Laboratory data

U (β, for U, 973 to 1033 K) | measured | activation energy of diffusion 175.76 kJ/mol
Cr0.0573Fe0.9427 (polycrystal, fcc, for Ni) | measured | activation energy of diffusion 278.1 kJ/mol
LiFePO4 (Pnma, olivine, for Li, 283 to 323 K) | measured | activation energy of diffusion 35 kJ/mol
Si (interstitial O, for O, 1303 K) | measured | activation energy of diffusion 246 kJ/mol
MgO (for Fe, 1323 to 1993 K) | measured | activation energy of diffusion 174.71 kJ/mol
Sn (for Hg, 447 to 499 K) | measured | activation energy of diffusion 112.2 kJ/mol
Mg (for Mg, in the basal plane, 773 to 903 K) | measured | activation energy of diffusion 138.2 kJ/mol
ZrSiO4 (zircon, for He) | measured | activation energy of diffusion 168 kJ/mol
Co0.211Ni0.789 (polycrystal, contains 0.1-0.2 Mg, for Ni, 1433 to 1683 K) | measured | activation energy of diffusion 262.1 kJ/mol
Ag (for Cd) | measured | activation energy of diffusion 175 kJ/mol
Fe (Im-3m, α, average of literature values, for C) | measured | activation energy of diffusion 81.3 kJ/mol
Al0.6Zn0.4 (polycrystal, for Zn, 632 to 714 K) | measured | activation energy of diffusion 101 kJ/mol
SiO2 (quartz, tritium as diffusing species, for H, 293 to 1273 K) | measured | activation energy of diffusion 175 kJ/mol
Fe (γ (fcc), for H) | measured | activation energy of diffusion 42 kJ/mol
Fe (austenite (γ, fcc), for N) | measured | activation energy of diffusion 166 kJ/mol
Al0.9265Li0.0735 (α, effective diffusivity with trapping, 2 mass% Li, for H, 650 to 873 K) | measured | activation energy of diffusion 18 kJ/mol
Mo0.2Ti0.8 (polycrystal, for U, 1173 to 1673 K) | measured | activation energy of diffusion 270.5 kJ/mol
Mo (first of two exponential terms, for Mo, 1360 to 2773 K) | measured | activation energy of diffusion 437 kJ/mol
Fe (austenite (γ, fcc), for C) | measured | activation energy of diffusion 157 kJ/mol
Ni0.566Cu0.434 (for Cu, 1258 to 1483 K) | measured | activation energy of diffusion 252.5 kJ/mol
MgO (for Be) | measured | activation energy of diffusion 162.16 kJ/mol
Na (bcc, low-temperature part of curved Arrhenius plot, for Na, 194 to 370 K) | measured | activation energy of diffusion 35.1 kJ/mol
Cu (for Cd, 1043 to 1343 K) | measured | activation energy of diffusion 191.3 kJ/mol
Fe (γ, for W) | measured | activation energy of diffusion 261.5 kJ/mol